Experimental results

As measured, C (Fd-3m, diamond) is found to have a Debye temperature of 1600 °C.
As measured, AlN (P63mc, wurtzite) is found to have a Debye temperature of 680 °C.